Reported measurements

Experiment gives CaAl2Si2O8 (anorthite, 298.15 K) a standard entropy of 200 J/(mol K).
Experiments find that NiBr2 (hexagonal, 298 K) has a standard entropy of 120.9 J/(mol K).
Experiment gives NaN3 (298 K) a standard entropy of 96.86 J/(mol K).
Experiments find that Cu2O (298 K) has a standard entropy of 93.1 J/(mol K).
Experiment gives Zn(NO3)2(H2O)6 a standard entropy of 457 J/(mol K).
Experiment gives ZrSiO4 (298 K) a standard entropy of 84.5 J/(mol K).
Experiment gives Hg2Cl2 (298 K) a standard entropy of 191.6 J/(mol K).
Experiment gives CuSO4(H2O)5 (triclinic) a standard entropy of 301 J/(mol K).
Experiment gives Fe3C (298 K) a standard entropy of 105.01 J/(mol K).
Experiments find that K (298 K) has a standard entropy of 64.672 J/(mol K).
Experiment gives KSCN (298 K) a standard entropy of 124.26 J/(mol K).
Experiment gives FeCr2O4 (298 K) a standard entropy of 146.44 J/(mol K).
Experiments find that NH4Cl (cubic, 298 K) has a standard entropy of 94.6 J/(mol K).
Experiments find that HgO (montroydite, 298 K) has a standard entropy of 70.18 J/(mol K).
Experiments find that KAl2AlSi3O10(OH)2 (muscovite, 298 K) has a standard entropy of 289 J/(mol K).
Experiments find that Cd (298.15 K) has a standard entropy of 51.76 J/(mol K).
Experiments find that Mg2SiO4 (forsterite, 298 K) has a standard entropy of 94.01 J/(mol K).
Experiment gives BaSrTiO4 a standard entropy of 191.6 J/(mol K).
Experiments find that Si3N4 (298.15 K) has a standard entropy of 64.2 J/(mol K).
Experiment gives Na (Im-3m, bcc (A2), 298 K) a standard entropy of 51.42 J/(mol K).
Experiment gives Ce2O3 (298 K) a standard entropy of 150.7 J/(mol K).
Experiment gives TiO2 (P42/mnm, rutile, 298.15 K) a standard entropy of 50.292 J/(mol K).
Experiment gives MgBr2 (298.15 K) a standard entropy of 123 J/(mol K).
Experiment gives Ga2Se3 (cubic, 298 K) a standard entropy of 179.9 J/(mol K).
Experiment gives Cu2S (298 K) a standard entropy of 120.9 J/(mol K).
Experiment gives HgSO4 (298 K) a standard entropy of 140 J/(mol K).
Experiments find that CoO (rock-salt, 298 K) has a standard entropy of 52.93 J/(mol K).
Experiments find that LiI (298 K) has a standard entropy of 87 J/(mol K).
Experiments find that ScBr3 (R-3, FeCl3 type, 298 K) has a standard entropy of 153.6 J/(mol K).
Experiments find that SiO2 (low tridymite, 298 K) has a standard entropy of 43.9 J/(mol K).
Experiment gives MgCl2(H2O)4 (298 K) a standard entropy of 263.9 J/(mol K).
Experiments find that CaSO3 (298 K) has a standard entropy of 101.4 J/(mol K).